Experimental results

Mn (powder, 299 K) by measurement -> unit cell a = 8.912 Å